Rb6O (P63/m, mean of shortest metal-metal contacts within cluster, for Rb-Rb) by measurement -> bond length 3.54 Å
Ti50Ni25Cu25 (martensite, Ni K-edge fit, for Ni-Ti, 303 K) by measurement -> bond length 2.569 Å
Cu2Mo6Se8 (R-3, rhombohedral, shortest intracluster distance, within Mo3 triangle, for Mo-Mo) by measurement -> bond length 2.68 Å
CuUO4 (P21/c, shortest U-O bonds, for U-O) by measurement -> bond length 1.9 Å